Table 3. Band gap of some solids
Material	$E_g$ (eV)
KEuSiS₄	1.72
BeS	5.5